K2Ti6O13 (whisker, along its axis, 298 K) by measurement -> Young's modulus 274 GPa
SiO2 (amorphous, vitreous silica) by measurement -> Young's modulus 71.7 GPa
Pb by measurement -> Young's modulus 15.26 GPa
Er (293 K) by measurement -> Young's modulus 73.3 GPa
Gd2Zr2O7 (ceramic, disordered fluorite, pressureless sintered) by measurement -> Young's modulus 249.6 GPa
Al (minimum over directions, along [100]) by measurement -> Young's modulus 62.76 GPa
SiC (ceramic, β, boron-doped sintered, secant modulus, not corrected for porosity, 298 K) by measurement -> Young's modulus 378 GPa
Ta (Im-3m, bcc, 298 K) by measurement -> Young's modulus 186.16 GPa